Bandgap
- HfB2: 0 eV
- B2O3: 9.0 eV
- Pd5B2: 0 eV
- ScB2: 0 eV